Laboratory data

Experiments find that Cu (polycrystal, cold-drawn, 298 K) has a shear modulus of 48 GPa.

Experiments find that CaF2 (polycrystal, cubic, isotropic average from single-crystal data, 293 K) has a shear modulus of 42 GPa.

Experiments find that UO2 (293 K) has a shear modulus of 83 GPa.

Experiments find that Cu0.7Zn0.3 (70Cu-30Zn brass, 293 K) has a shear modulus of 37 GPa.

Experiment gives Au (maximum over directions, along [100]) a shear modulus of 40 GPa.

Experiment gives C (cubic, 298 K) a shear modulus of 532 GPa.

Experiments find that Ba2Si2TiO8 (fresnoite, isotropic average, 298 K) has a shear modulus of 42 GPa.

Experiment gives Zn (polycrystal, 293 K) a shear modulus of 42 GPa.

Experiment gives Se (gray Se) a shear modulus of 6.5 GPa.

Experiments find that Ni (polycrystal, constant flux density B) has a shear modulus of 77 GPa.

Experiment gives BaSO4 (barite, isotropic average, 298 K) a shear modulus of 23 GPa.

Experiment gives Be (P63/mmc, polycrystal, hcp, vacuum hot-pressed powder, isotropic, 298 K) a shear modulus of 148 GPa.

Experiment gives Mg2SiO4 (polycrystal, wadsleyite, hydrous with 0.73 wt% H2O, 300 K) a shear modulus of 102 GPa.

Experiments find that SiO2 (amorphous) has a shear modulus of 32 GPa.

Experiments find that NaCl (halite, isotropic polycrystal average) has a shear modulus of 15 GPa.

Experiment gives BaSO4 (barite, isotropic polycrystalline average) a shear modulus of 23 GPa.